Laboratory data

composition, source, refractive index
"Si2N2O (at 589 nm, sinoite, least principal value)", measured, 1.7
"SiC (film, sputtered film, transparent only above 1500 nm)", measured, 3
"CaCO3 (at 589 nm, chalk, in the basal plane)", measured, 1.7
"NaSmF4 (P-6, hexagonal, in the basal plane)", measured, 1.5
"Ca4Al2O6(SO4)(H2O)12 (at 589 nm, monosulfate AFm, in the basal plane)", measured, 1.5
"Cu2(OH)3Cl (at 589 nm, paratacamite, along c)", measured, 1.8
"CaFeSiO4 (at 589 nm, olivine, least principal value)", measured, 1.7
"MnSO4(H2O)5 (at 589 nm, triclinic, middle principal value)", measured, 1.5